Task: give the experimental result for ZnO (at 3390 nm, hexagonal, r33, clamped).
Answer: Pockels coefficient 1.9 pm/V

Q: What Pockels coefficient has been measured for SiO2 (at 632.8 nm, quartz, r11)?
A: -0.45 pm/V.

Task: give the experimental result for KH2PO4 (r63).
Answer: Pockels coefficient 10 pm/V

Q: What Pockels coefficient has been measured for LiNbO3 (r33, stoichiometric)?
A: 30 pm/V.

Task: give the experimental result for LiNbO3 (R3c, r33, clamped, congruent composition).
Answer: Pockels coefficient 31 pm/V

Q: What Pockels coefficient has been measured for LiTaO3 (at 633 nm, trigonal 3m, r22, unclamped)?
A: -0.2 pm/V.

Q: What Pockels coefficient has been measured for Sr4KLiNb10O30 (at 633 nm, tetragonal, effective r_c, from half-wave voltage, DC field along c)?
A: 260 pm/V.

Task: give the experimental result for SrB4O7 (at 633 nm, r13 (printed r113), 295 K).
Answer: Pockels coefficient 0.58 pm/V

Task: give the experimental result for PbTiO3 (at 633 nm, tetragonal, r33, clamped).
Answer: Pockels coefficient 5.9 pm/V

Q: What Pockels coefficient has been measured for KH2PO4 (at 546.1 nm, paraelectric, r63, clamped, 298 K)?
A: 8.5 pm/V.

Task: give the experimental result for ZnS (F-43m, at 633 nm, sphalerite, r41, clamped).
Answer: Pockels coefficient -1.6 pm/V

Q: What Pockels coefficient has been measured for KH2PO4 (effective longitudinal coefficient, equals 2 r63)?
A: 21 pm/V.